Experimental results

compound & method & Néel temperature [K] \\
\hline
Mn (α) & experiment & 95 \\
BaFe2As2 (combined magneto-structural (spin-density-wave) transition) & experiment & 135 \\
Fe (Fm-3m, film, fcc, about 18 Å film on Cu(001)) & experiment & 80 \\
TbZn2 (Imma, KHg2 type) & experiment & 55 \\
CoCO3 & experiment & 18 \\
CuFe0.98Al0.02O2 (delafossite, paramagnetic to sinusoidal incommensurate collinear phase) & experiment & 14 \\
MnSi (P213, B20, helimagnetic ordering, bulk) & experiment & 30 \\
Tl4CrI6 & experiment & 2.7 \\
CrSBr (Pmmn, thin bulk flake) & experiment & 132 \\
CuFe0.5Ge0.5S2 (I-42m, briartite) & experiment & 12 \\
LaFe12B6 & experiment & 40 \\
NaCoF3 (approximate) & experiment & 78 \\
HoFeO3 (orthoferrite) & experiment & 639 \\
MnPd (P4/mmm, powder, CuAu-I type) & experiment & 820 \\
ErP (NaCl type) & experiment & 3.1 \\
V3O5 (monoclinic, low-temperature) & experiment & 70 \\